Values from experiment

Experiment gives NaVO3(H2O)2 (munirite) a monoclinic angle β of 111 °.